Experimental results

Ca (Im-3m, β, bcc) by measurement -> melting point 1112 K
Sn by measurement -> melting point 509 K
Cu(ClO4)2(H2O)6 by measurement -> melting point 355.15 K
Ga2Te3 (defect zincblende) by measurement -> melting point 1063 K
Se (P3221, hexagonal) by measurement -> melting point 494 K
MoF6 (from plastic crystal phase) by measurement -> melting point 290.7 K
H2 (solid, para-hydrogen, triple point) by measurement -> melting point 13.803 K
HBO2 (γ, cubic) by measurement -> melting point 509.15 K
HfV2 (cubic) by measurement -> melting point 1820 K
MgBr2 by measurement -> melting point 987 K
Zn by measurement -> melting point 692 K
RbTiOAsO4 by measurement -> melting point 1383 K
CaTiO3 (cubic) by measurement -> melting point 2245 K
MgO (NaCl type) by measurement -> melting point 3073 K
La0.18Y1.82O3 (approximate) by measurement -> melting point 2670 K
Zr by measurement -> melting point 2135 K
KNbO3 by measurement -> melting point 1333 K
CaB6 (approximate) by measurement -> melting point 2372 K
GaP (zincblende) by measurement -> melting point 1750 K
SnH4 by measurement -> melting point 123.3 K
CaTlP3O9 (congruent) by measurement -> melting point 1089 K
Rn (triple point) by measurement -> melting point 202 K
Ar (solid, triple point, 516.5 mm Hg) by measurement -> melting point 83.85 K
Sn (tetragonal) by measurement -> melting point 505.1 K
CdK2(PO3)4 (incongruent) by measurement -> melting point 994 K
CuGaSe2 (I-42d, chalcopyrite) by measurement -> melting point 1310 K
CoSb2 (incongruent, peritectic decomposition) by measurement -> melting point 1204 K
MoF6 (I) by measurement -> melting point 290.76 K
BaCl2 (Fm-3m, fluorite) by measurement -> melting point 1233 K
Gd2O3 (Ia-3, bixbyite) by measurement -> melting point 2668 K
FePO4 by measurement -> melting point 1503 K
Ar (solid, triple point, ITS-90 fixed point) by measurement -> melting point 83.806 K